{"formula": "CuI (direct, 300 K)", "source": "experimental", "band gap [eV]": 2.94}
{"formula": "Al0.10Ga0.90As (direct)", "source": "experimental", "band gap [eV]": 1.55}
{"formula": "GaN (direct, 300 K)", "source": "experimental", "band gap [eV]": 3.39}
{"formula": "Cu2O (Pn-3m, cuprite)", "source": "experimental", "band gap [eV]": 2.17}
{"formula": "CaO", "source": "experimental", "band gap [eV]": 7.5}
{"formula": "AgCl (indirect)", "source": "experimental", "band gap [eV]": 3.25}
{"formula": "CdSe (bulk)", "source": "experimental", "band gap [eV]": 1.84}
{"formula": "SiC (P63mc, 6H, indirect, 298 K)", "source": "experimental", "band gap [eV]": 2.93}
{"formula": "InSb (F-43m, zincblende, low temperature)", "source": "experimental", "band gap [eV]": 0.24}
{"formula": "PbS (Fm-3m, rock salt, bulk)", "source": "experimental", "band gap [eV]": 0.29}
{"formula": "ZnS (F-43m, zincblende, Cr2+-doped laser material, 300 K)", "source": "experimental", "band gap [eV]": 3.8}
{"formula": "ZnS (F-43m, zinc blende, 300 K)", "source": "experimental", "band gap [eV]": 3.72}
{"formula": "AlSb (0 K)", "source": "experimental", "band gap [eV]": 1.6}
{"formula": "SnSe (indirect)", "source": "experimental", "band gap [eV]": 0.9}
{"formula": "InSb (extrapolated to 0 K, optical measurements, 0 K)", "source": "experimental", "band gap [eV]": 0.24}
{"formula": "InAs (direct, 0 K)", "source": "experimental", "band gap [eV]": 0.43}
{"formula": "Sb2Te3 (R-3m, tetradymite type, approximate)", "source": "experimental", "band gap [eV]": 0.2}
{"formula": "PbSnS3", "source": "experimental", "band gap [eV]": 1.05}
{"formula": "Te (linear extrapolation to 0 K, conductivity and Hall effect, 0 K)", "source": "experimental", "band gap [eV]": 0.32}
{"formula": "Te (crystalline Te)", "source": "experimental", "band gap [eV]": 0.34}
{"formula": "CdIn2Se4 (α, indirect, unpolarized, photoconductivity, 83 K)", "source": "experimental", "band gap [eV]": 1.61}
{"formula": "PbTe (12 K)", "source": "experimental", "band gap [eV]": 0.18}
{"formula": "GaF3", "source": "experimental", "band gap [eV]": 9.8}
{"formula": "GaSe (hexagonal)", "source": "experimental", "band gap [eV]": 1.9}
{"formula": "BaSnO3 (perovskite, approximate)", "source": "experimental", "band gap [eV]": 3.0}
{"formula": "SiC (P63mc, 6H)", "source": "experimental", "band gap [eV]": 2.96}
{"formula": "As2Te3 (amorphous)", "source": "experimental", "band gap [eV]": 0.84}
{"formula": "SnWO4 (β, approximate)", "source": "experimental", "band gap [eV]": 2.7}
{"formula": "Zn3In2S6 (E perpendicular to c, photocapacitance, in the basal plane, 77 K)", "source": "experimental", "band gap [eV]": 2.82}
{"formula": "Sr2Nb2O7 ((110) layered perovskite)", "source": "experimental", "band gap [eV]": 4.1}
{"formula": "Tl2Ge2Se5", "source": "experimental", "band gap [eV]": 2.0}
{"formula": "CuInTe2 (I-42d, chalcopyrite)", "source": "experimental", "band gap [eV]": 1.06}